{"formula": "Si (As-implanted layer, As concentration 2e21 cm-3, not fully activated, approximate, drift)", "source": "lab-measured", "electron mobility [cm²/(V s)]": 30}
{"formula": "ZnO (4e+16 carriers per cm³, n-type, nominally undoped, melt grown, approximate typical value, 298 K)", "source": "lab-measured", "electron mobility [cm²/(V s)]": 230}
{"formula": "Ga2Te3 (ZnS type)", "source": "lab-measured", "electron mobility [cm²/(V s)]": 50}
{"formula": "GaSb (F-43m, zincblende, high-purity, 300 K)", "source": "lab-measured", "electron mobility [cm²/(V s)]": 5000}
{"formula": "PbSe (highest reported, 300 K)", "source": "lab-measured", "electron mobility [cm²/(V s)]": 1000}
{"formula": "ZnO (film, 1.2e+20 carriers per cm³, F-doped, 0.7 at.% F, ALD film on glass, Hall, 298 K)", "source": "lab-measured", "electron mobility [cm²/(V s)]": 25.04}
{"formula": "SiC (P63mc, 1.5e+18 carriers per cm³, 6H, n-type, nitrogen doped, compensated, Hall, 298 K)", "source": "lab-measured", "electron mobility [cm²/(V s)]": 84}
{"formula": "GaAs (In-doped 1-2e20 cm-3, boron 5e17 cm-3, semi-insulating, LEC)", "source": "lab-measured", "electron mobility [cm²/(V s)]": 2150}
{"formula": "Hg0.7Cd0.3Te (film, 2e+15 carriers per cm³, n-type, undoped, 3.5 um MOCVD layer on CdTe, Hall, 40 K)", "source": "lab-measured", "electron mobility [cm²/(V s)]": 40000}
{"formula": "Si (film, n-type, P-doped, partly amorphous polycrystalline film grown at 150 C, Hall, 298 K)", "source": "lab-measured", "electron mobility [cm²/(V s)]": 1.5}
{"formula": "(Al0.02Ga0.98)2O3 (C2/m, film, 2.5e+18 carriers per cm³, β, n-type doped, grown by PAMBE at 600 °C)", "source": "lab-measured", "electron mobility [cm²/(V s)]": 77}
{"formula": "Te (375 K)", "source": "lab-measured", "electron mobility [cm²/(V s)]": 1100}
{"formula": "GaN (film, 6.4e+16 carriers per cm³, n-type, MBE on sapphire)", "source": "lab-measured", "electron mobility [cm²/(V s)]": 212}
{"formula": "ZnO (P63mc, 3.6e+16 carriers per cm³, wurtzite, n-type, melt/flux-grown bulk crystal, Hall, 77 K)", "source": "lab-measured", "electron mobility [cm²/(V s)]": 298}
{"formula": "CdS (typical bulk value, 298 K)", "source": "lab-measured", "electron mobility [cm²/(V s)]": 350}
{"formula": "FeSi2 (5e+18 carriers per cm³, β, n-type, grown from Zn solvent, boron-doped source, along [011], Hall, 300 K)", "source": "lab-measured", "electron mobility [cm²/(V s)]": 2}
{"formula": "Si (undoped bulk, approximate, 298 K)", "source": "lab-measured", "electron mobility [cm²/(V s)]": 1400}
{"formula": "Ga0.47In0.53As (Hall)", "source": "lab-measured", "electron mobility [cm²/(V s)]": 10000}
{"formula": "InSb (impurity-free, nondegenerate, Hall, 300 K)", "source": "lab-measured", "electron mobility [cm²/(V s)]": 78000}
{"formula": "GaP (7e+16 carriers per cm³, undoped, solution-grown, usually compensated, 300 K)", "source": "lab-measured", "electron mobility [cm²/(V s)]": 83}
{"formula": "Ba7.98Ga15.56In0.35Sn30.09 (I-43m, 3e+19 carriers per cm³, type-VIII clathrate, n-type, Hall, 300 K)", "source": "lab-measured", "electron mobility [cm²/(V s)]": 38.8}
{"formula": "Mg2Si (n-type, carriers 1e17-1e18 cm-3, Hall, 298 K)", "source": "lab-measured", "electron mobility [cm²/(V s)]": 200}
{"formula": "SiC (P63mc, 4H, donor density 1e16 cm-3, 300 K)", "source": "lab-measured", "electron mobility [cm²/(V s)]": 800}
{"formula": "CoSb3 (Im-3, 1e+18 carriers per cm³, skutterudite, n-type, 298 K)", "source": "lab-measured", "electron mobility [cm²/(V s)]": 175}